Reported measurements

composition, source, microindentation hardness [GPa]
WC, lab-measured, 24
"Al8FeMg3Si6 (P-62m, π, hexagonal, 298 K)", lab-measured, 5.8
"TiB2 (load 0.3 N, 298 K)", lab-measured, 33
"Nb2C (Mo2C type, hexagonal)", lab-measured, 21
"AgInS2 (I-42d, chalcopyrite, low-temperature form)", lab-measured, 2.2
Ru11B8 (298 K), lab-measured, 13
VC, lab-measured, 21
"Al2O3 (R-3c, corundum, light-red ruby (Cr-doped), load 0.98 N)", lab-measured, 24
"CrB2 (load 0.5 N, 298 K)", lab-measured, 21
IrB1.15 (298 K), lab-measured, 16
Mo2C (hexagonal), lab-measured, 15
HfC, lab-measured, 30
"Si ((111) face, 10 s dwell time, along [11-2], 573 K)", lab-measured, 8.8
CdTe (melt-grown), lab-measured, 0.43
TiB2 (hexagonal), lab-measured, 38
CrB2 (ceramic), lab-measured, 18
"C (Fd-3m, diamond, natural diamond)", lab-measured, 100